Reported measurements

- Sr(PO3)2 (amorphous, glass, below glass transition, heated at 5 K/min): linear thermal expansion coefficient (experimental) 13 10⁻⁶/K
- HgTe (300 K): linear thermal expansion coefficient (experimental) 4.6 10⁻⁶/K
- Pt (293 K): linear thermal expansion coefficient (experimental) 8.87 10⁻⁶/K
- Al2O3 (along c, 273 to 600 K): linear thermal expansion coefficient (experimental) 7.31 10⁻⁶/K
- Fe (technically pure, 293 to 873 K): linear thermal expansion coefficient (experimental) 14.6 10⁻⁶/K
- V (75 K): linear thermal expansion coefficient (experimental) 2.8 10⁻⁶/K
- LiB3O5 (smoothed by quadratic fit in temperature, along a, 773 K): linear thermal expansion coefficient (experimental) 71.6 10⁻⁶/K
- Y (P63/mmc, polycrystal, hcp, 298 to 1273 K): linear thermal expansion coefficient (experimental) 10.1 10⁻⁶/K
- Mg2Al4Si5O18 (cordierite, 273 to 1273 K): linear thermal expansion coefficient (experimental) 2.48 10⁻⁶/K
- FeB (approximate, up to about 100 C): linear thermal expansion coefficient (experimental) 9.5 10⁻⁶/K
- Ti2SC (polycrystal, 211 MAX phase): linear thermal expansion coefficient (experimental) 9.3 10⁻⁶/K
- FeO (373 to 1173 K): linear thermal expansion coefficient (experimental) 12.2 10⁻⁶/K